Reported measurements

## Pd (atomisation enthalpy at 25 C, 298 K)
Experimental results
cohesive energy: 376.6 kJ/mol

## Hf (sublimation enthalpy at 298 K, 298 K)
Experimental results
cohesive energy: 618.4 kJ/mol

## Te (atomization enthalpy at 25 C, 298 K)
Experimental results
cohesive energy: 196.6 kJ/mol

## Na (sublimation energy at 25 C, 298 K)
Experimental results
cohesive energy: 108.7 kJ/mol

## BaO (standard enthalpy of atomisation, 298 K)
Experimental results
cohesive energy: 983 kJ/mol

## Zn (enthalpy of atomization at 298 K, from standard state, 298 K)
Experimental results
cohesive energy: 130.42 kJ/mol

## Ta (Im-3m, bcc, heat of atomization at 298 K, 298 K)
Experimental results
cohesive energy: 775 kJ/mol

## Er (enthalpy of atomisation at 298 K, from standard state, 298 K)
Experimental results
cohesive energy: 317.1 kJ/mol